Reported measurements

Task: give the experimental result for K2WO4 (hexagonal).
Answer: melting point 1200 K

Task: give the experimental result for LiZnAs (F-43m, ZB).
Answer: melting point 1220 K

Q: What melting point has been measured for ZrC (approximate)?
A: 3780 K.

Task: give the experimental result for Os.
Answer: melting point 3270 K

Task: give the experimental result for SiO2 (P3221, α-quartz, after transforming to high-temperature phase).
Answer: melting point 1990 K

Q: What melting point has been measured for CsNO3 (cubic)?
A: 680 K.

Q: What melting point has been measured for HfN (cubic)?
A: 3660 K.

Q: What melting point has been measured for CsHF2?
A: 453 K.